formula, source, unit cell
As (hexagonal axes), measured, a = 3.76 Å